Reported measurements

formula	Young's modulus (lab-measured) [GPa]
Sr	14
Ta (polycrystal, 473 K)	180
Ag (polycrystal, 293 K)	82
Si3N4 (polycrystal)	372
Sm0.58Y0.42S (Fm-3m, NaCl type, along [110])	80
SiC (α, constituent phase in melt-infiltrated SiC/SiC composite, 297 K)	460
SiO2 (amorphous, silica fiber)	70
Si3N4 (ceramic, hot-pressed with 1 wt% magnesia)	310
TiN (film, sputter ion plated on 304 stainless steel)	450
NaBr (polycrystal, cubic, polycrystal average from single-crystal data, 293 K)	28
Fe0.938Si0.062 (3.2% Si by weight, along [100])	131
Zn (293 K)	110
Ca	25
Sn (I41/amd, β, along c)	69
C (Fd-3m, film, diamond, CVD film)	1050
SiC (ceramic, density 3.22 g/cm3)	453
Al2O3 (ceramic, 99.5% purity, approximate)	363
NbC (1003 K)	500
Ni (annealed)	202
Ti (polycrystal, commercial purity, grade 1, compressive, typical, 298 K)	110
Al2O3 (ceramic, α)	390
BN (ceramic, hot-pressed, parallel orientation, 1273 K)	11
BN (P63/mmc, h-BN, along c)	30
CoO (polycrystal, cubic, 293 K)	186
Si3N4 (ceramic, pressureless sintered, some pores)	270
ZnSe (F-43m, zinc blende)	67
Fe (bcc)	197
ZrO2 (polycrystal, tetragonal, undoped, nanocrystalline)	220
(Al2O3)1.74(GeO2) (ceramic, germanium mullite)	146
Si (polycrystal, 2 um thick polysilicon film)	130
Al2O3 (ceramic, 99 wt% Al2O3)	382
Ti0.5Al0.5N (film, approximate, sputtered coating, residual stress -1.5 GPa)	450